Reported measurements

Ti0.86Si0.14N (film, PVD coating on cemented carbide, as-deposited, coating-only value) was studied experimentally, and its hardness equals 38 GPa.
WC (hexagonal, 298 K) was studied experimentally, and its hardness equals 24 GPa.